CdTe (acceptor, for halogen-Te vacancy complex) | measured | defect level below the conduction band 0.06 eV
TiO2 (donor, impurity ionisation energy, for Nb) | measured | defect level below the conduction band 0.2 eV
GaN (acceptor, n-type, 1 MeV electron-irradiated, DLTS activation energy, for N interstitial) | measured | defect level below the conduction band 0.9 eV
Si (film, approximate, As-doped oxygen-rich silicon on sapphire, for SiO4+ complex) | measured | defect level below the conduction band 0.1 eV
Si (donor, substitutional, for As) | measured | defect level below the conduction band 0.05 eV
Si (donor, interstitial, implanted, annealed 620 C, for K) | measured | defect level below the conduction band 0.073 eV
GaN (donor, n-type, 150 keV proton irradiated, proposed identity, for Ga interstitial) | measured | defect level below the conduction band 0.8 eV
GaAs (donor, approximate value, for Si) | measured | defect level below the conduction band 0.006 eV
NaCl (thermal ionization energy of F' centre, from thermal lifetime, for F' centre (anion vacancy with two electrons)) | measured | defect level below the conduction band 0.91 eV
Si (electron trap, 1 MeV electron irradiated, for divacancy) | measured | defect level below the conduction band 0.23 eV
ZnO (donor, for Ga) | measured | defect level below the conduction band 0.06 eV
Si (double donor, +/0, for tellurium pair Te2) | measured | defect level below the conduction band 0.158 eV
Si (1 MeV electron irradiated, for divacancy) | measured | defect level below the conduction band 0.23 eV
Ge (shallow state, dislocation strain field, for dislocation) | measured | defect level below the conduction band 0.09 eV
Si (irradiated float-zone NTD silicon, for vacancy-oxygen pair (A-center)) | measured | defect level below the conduction band 0.2 eV
SiC (donor, approximate, for N) | measured | defect level below the conduction band 0.08 eV
SnO2 (donor, for O vacancy) | measured | defect level below the conduction band 0.03 eV
SrAl2O4 (2+ ground state, optical photoionization threshold, approximate, for Eu) | measured | defect level below the conduction band 3.1 eV
GaP (electron trap, n-type, tentatively Cr3+/Cr2+ acceptor, for Cr) | measured | defect level below the conduction band 0.85 eV
Si (for vacancy-oxygen pair (A-center)) | measured | defect level below the conduction band 0.2 eV
GaAs (optical threshold for electron emission, for Cr) | measured | defect level below the conduction band 0.6 eV
SiC (P63mc, 6H, shallow donor, heavily doped, for N) | measured | defect level below the conduction band 0.1 eV
SiC (P63mc, 6H, acceptor, for V) | measured | defect level below the conduction band 0.66 eV
Si (single acceptor level, for divacancy) | measured | defect level below the conduction band 0.42 eV
Si (for Ni) | measured | defect level below the conduction band 0.06 eV
Si (5.1e+17 carriers per cm³, donor, lowered by heavy doping, for P) | measured | defect level below the conduction band 0.0172 eV
Ge (donor, for P) | measured | defect level below the conduction band 0.012 eV
Si (donor, approximate, for P) | measured | defect level below the conduction band 0.04 eV
Si (acceptor, defect configuration uncertain, for Au) | measured | defect level below the conduction band 0.54 eV
SiC (P63mc, 4H, donor, shallow h site, for N) | measured | defect level below the conduction band 0.033 eV
CdTe (double donor, n-type, possibly with an extrinsic impurity, for Cd interstitial) | measured | defect level below the conduction band 0.66 eV
Ge (acceptor, 2-/3-, substitutional, uncorrected for capture activation, for Ag) | measured | defect level below the conduction band 0.144 eV